[experimental] NaTaO3: unit cell = a = 5.51 Å, b = 5.49 Å
[experimental] CuGaTe2 (I-42d, chalcopyrite): unit cell = a = 5.99 Å
[experimental] La0.6Ca0.4MnO3 (perovskite, undistorted, single perovskite cell, 298 K): unit cell = a = 3.85 Å
[experimental] ZnAsO3(OH)(H2O) (koritnigite): unit cell = a = 7.95 Å, b = 15.83 Å, c = 6.67 Å
[experimental] Pb0.56La0.3TiO3 (cubic): unit cell = a = 3.92 Å
[experimental] Bi4TeS2 (R-3m, joséite): unit cell = a = 4.24 Å, c = 39.69 Å
[experimental] Ho4NiB13 (P4/mnc, 298 K): unit cell = a = 7.2 Å, c = 7.47 Å
[experimental] EuF2 (Fm-3m, powder, CaF2 type, 303 K): unit cell = a = 5.83 Å